BaCuTeF is known to have a bandgap of 2.3 eV.

The accepted value for the bandgap of CuIn₅Se₈ is about 1.32 eV.